Table 6. Band gap of some solids
Material	E_g (eV)
Zn3Pb3TeV2O14	3.68
Hg3Te2UCl6	2.6